{"formula": "HCaAsO4(H2O)2 (at 589 nm, middle principal value)", "source": "measured", "refractive index": 1.589}
{"formula": "(CaO)2(Al2O3)(H2O)8 (at 589 nm, α2, in the basal plane)", "source": "measured", "refractive index": 1.52}
{"formula": "CaCl2 (at 589 nm, 298 K)", "source": "measured", "refractive index": 1.52}
{"formula": "Ba(ClO3)2(H2O)1 (at 589 nm, greatest principal value)", "source": "measured", "refractive index": 1.635}
{"formula": "HgCl2 (at 589 nm, 298 K)", "source": "measured", "refractive index": 1.859}
{"formula": "NH4NO3 (Pmmn, at 588 nm, orthorhombic, stable -18 to 32 C, greatest principal value)", "source": "measured", "refractive index": 1.637}
{"formula": "(NPF2)4 (at 589 nm, least principal value)", "source": "measured", "refractive index": 1.37}
{"formula": "MgF2 (at 590 nm, in the basal plane)", "source": "measured", "refractive index": 1.3776}
{"formula": "PbTiO3 (ceramic, at 633 nm)", "source": "measured", "refractive index": 2.668}
{"formula": "Ca9B26O34(OH)24Cl4(H2O)13 (P1, at 589 nm, pringleite, middle principal value)", "source": "measured", "refractive index": 1.548}
{"formula": "Cr (at 1590 nm)", "source": "measured", "refractive index": 4.13}
{"formula": "CaMgSi2O6 (at 589 nm, diopside, least principal value)", "source": "measured", "refractive index": 1.6658}
{"formula": "LiNbO3 (at 500 nm, in the basal plane)", "source": "measured", "refractive index": 2.344}
{"formula": "CoO (Fm-3m, at 589 nm, B1)", "source": "measured", "refractive index": 2.33}
{"formula": "UO3(H2O) (Pbca, at 589 nm, β, least principal value)", "source": "measured", "refractive index": 1.735}
{"formula": "Pb9Ca5MnSi9O33 (P3, at 589 nm, ganomalite, in the basal plane)", "source": "measured", "refractive index": 1.91}